Reported measurements

Task: give the experimental result for Ti (hexagonal, in the basal plane, 298 K).
Answer: resistivity 45.4 μΩ cm

Task: give the experimental result for Ta (3223 K).
Answer: resistivity 108 μΩ cm

Task: give the experimental result for ZrTe5 (orthorhombic, along a, 298 K).
Answer: resistivity 700 μΩ cm

Task: give the experimental result for Ta (2800 K).
Answer: resistivity 102 μΩ cm

Task: give the experimental result for Pt (pure).
Answer: resistivity 10.8 μΩ cm

Task: give the experimental result for MgB2 (polycrystal, fully dense, minor MgO, 300 K).
Answer: resistivity 14.4 μΩ cm

Task: give the experimental result for Y2Co17 (R-3m, Th2Zn17 type, approximate).
Answer: resistivity 50 μΩ cm

Q: What resistivity has been measured for Al (heading says room temperature, text says near 0 C)?
A: 2.5 μΩ cm.

Q: What resistivity has been measured for Ag0.497Pd0.503 (50 wt% Ag, 293 K)?
A: 31.4 μΩ cm.

Q: What resistivity has been measured for Al (solid at melting point, 931 K)?
A: 10.9 μΩ cm.

Task: give the experimental result for U (295 K).
Answer: resistivity 25.7 μΩ cm

Q: What resistivity has been measured for Au (ideal pure strain-free limit, residual resistivity subtracted, 273 K)?
A: 2.04 μΩ cm.